Experimental results

## Cu2GeSe3 (tetragonal, calculated from X-ray cell)
Experimental results
density: 5.63 g/cm³